compound	thermal conductivity (lab-measured) [W/(m K)]
Ni (fcc, 298 K)	90
Bi2S3 (polycrystal, 2.7e+19 carriers per cm³, lattice part, doped with 0.5 mol% PbBr2, 298 K)	0.92
Pd (600 K)	79
Ti (polycrystal, commercially pure, ASTM grade 4, max 0.40 wt% O, 298 K)	17